When LiNbO3 (along 36° rotated Y) is measured, the longitudinal speed of sound is 7.4 km/s.

When TiO2 (P42/mnm, rutile, along [100]) is measured, the longitudinal speed of sound is 8 km/s.

Researchers measured Mg1.82Fe0.18SiO4 (Fd-3m, ringwoodite (γ), isotropic aggregate average) and found that its longitudinal speed of sound is 9.69 km/s.

When SiO2 (quartz) is measured, the longitudinal speed of sound is 5.8 km/s.

Researchers measured FeS2 (pyrite, isotropic polycrystalline average) and found that its longitudinal speed of sound is 8.1 km/s.

When Y (hexagonal, along c, 293 K) is measured, the longitudinal speed of sound is 4.14 km/s.

When NaF (along [100]) is measured, the longitudinal speed of sound is 5.87 km/s.

When Co (293 K) is measured, the longitudinal speed of sound is 5.88 km/s.

When Au is measured, the longitudinal speed of sound is 3.37 km/s.

Researchers measured Mg0.8Fe0.2O (magnesiowüstite) and found that its longitudinal speed of sound is 8.7 km/s.

Researchers measured Mn (298 K) and found that its longitudinal speed of sound is 5.56 km/s.

Researchers measured K (293 K) and found that its longitudinal speed of sound is 2.47 km/s.

When InSb (along [110], 298 K) is measured, the longitudinal speed of sound is 3.77 km/s.

When CaF2 (Fm-3m, fluorite, Hill average of single-crystal constants, 295.5 K) is measured, the longitudinal speed of sound is 6.674 km/s.

Researchers measured GeO2 (amorphous, 290 K) and found that its longitudinal speed of sound is 3.61 km/s.

Researchers measured RbMnF3 (Pm-3m, cubic perovskite, isotropic Hill average of measured single-crystal elastic constants, 300 K) and found that its longitudinal speed of sound is 5.115 km/s.

When LiC18 (stage 2, along c) is measured, the longitudinal speed of sound is 4.07 km/s.

When Co2SnO4 (Fd-3m, polycrystal, spinel) is measured, the longitudinal speed of sound is 6 km/s.

When KMg3AlSi3O10(OH)2 (phlogopite, sample of density 2.82 g/cm3, along [011]) is measured, the longitudinal speed of sound is 5.81 km/s.

Researchers measured KF (298 K) and found that its longitudinal speed of sound is 4.64 km/s.

When BaO (Fm-3m, polycrystal, rock salt) is measured, the longitudinal speed of sound is 4.25 km/s.

When MgSiO3 (orthorhombic perovskite, direction given as direction cosines to a, b, c, along [0.0642 -0.9978 0.0134], 298 K) is measured, the longitudinal speed of sound is 11.2 km/s.

When TeO2 (along [100]) is measured, the longitudinal speed of sound is 2.98 km/s.

Researchers measured AlN (ceramic, density 3.23 g/cm3) and found that its longitudinal speed of sound is 10.7 km/s.